compound	standard entropy (measured) [J/(mol K)]
Co(OH)2 (298 K)	80
Co2As (298 K)	96.3
FeCr2O4 (cubic)	146
PbCl2 (orthorhombic)	136
Sn (I41/amd, white)	51.54
BeSO4(H2O)2 (298 K)	163.3
Cu (298 K)	33.33
SiO2 (low quartz (α-quartz), 298 K)	41.5
Ag2O (298.15 K)	121.3
CuBr (α, 298.15 K)	96.102
TiAl (298 K)	52.3
Al6Si2O13 (298 K)	250
Nb2O5 (298 K)	136
Ca10(PO4)6Cl2 (chloroapatite, synthetic, 298 K)	795.8
FeBr3 (hexagonal)	184
CoSO4 (298 K)	117.36
FeF2 (298 K)	86.99
Pb (298 K)	65.06
OsF6	246
CaMgSi2O6 (298 K)	143.1
CrO3	73.2
Fe3P (tetragonal, 298 K)	101.6
CaCl2 (298 K)	108.4
Na2SO4(H2O)10 (P21/c, 298 K)	585.6
OsO2 (298 K)	51.882
Al2SiO5 (Pnnm, andalusite, 298.15 K)	92.22
CoF3 (298.15 K)	94.6
Mg3Al2Si3O12 (pyrope, 298.15 K)	266.36
Cu2TlTe2 (298 K)	249
P (white α, 298.15 K)	41.077
KAl3Si3O10(OH)2 (muscovite, Al/Si disordered, includes 18.70 J/mol/K ideal configurational entropy, 298.15 K)	306.47
FeS (298 K)	60